Q: What shear modulus has been measured for Ni (fcc)?
A: 76 GPa.

Task: give the experimental result for Al2O3 (ceramic, 99.5% alumina, >99% dense, microwave-annealed 1400 C, 50 mm tile).
Answer: shear modulus 150.5 GPa

Task: give the experimental result for Cu0.71Zn0.29 (70-30 brass by weight, 298 K).
Answer: shear modulus 41.4 GPa

Task: give the experimental result for Ca0.591Na0.409Mg0.591Al0.409Si2O6 (omphacite, Voigt-Reuss-Hill average from single-crystal stiffnesses, hydrous, about 710 ppm water).
Answer: shear modulus 75 GPa

Task: give the experimental result for Lu (P63/mmc, hcp, 300 K).
Answer: shear modulus 27.2 GPa

Q: What shear modulus has been measured for Cu0.854Zn0.146 (polycrystal, annealed wire, 673 K)?
A: 35.4 GPa.

Q: What shear modulus has been measured for ZnSe (F-43m, zincblende, on (111) plane, derived from elastic constants, along in (111) plane)?
A: 25.4 GPa.

Q: What shear modulus has been measured for Ag (isotropic average from single-crystal constants, 298 K)?
A: 29.2 GPa.

Task: give the experimental result for ZnO (P63mc, zincite).
Answer: shear modulus 44.2 GPa

Q: What shear modulus has been measured for VC0.83 (used for 600 C calculation)?
A: 154.4 GPa.

Task: give the experimental result for Ag (quasi-isotropic, 298 K).
Answer: shear modulus 28.79 GPa

Task: give the experimental result for Mg (polycrystal, typical value).
Answer: shear modulus 16 GPa

Q: What shear modulus has been measured for Zn (hcp)?
A: 42 GPa.

Task: give the experimental result for Li (Im-3m, β (bcc, A2)).
Answer: shear modulus 4.2 GPa

Task: give the experimental result for Be (hexagonal close-packed).
Answer: shear modulus 143 GPa

Task: give the experimental result for UO2 (polycrystal, cubic, polycrystal average from single-crystal data, 293 K).
Answer: shear modulus 87 GPa